Measured properties

formula & method & Seebeck coefficient [μV/K] \\
\hline
Pt (273 K) & experiment & -4.6 \\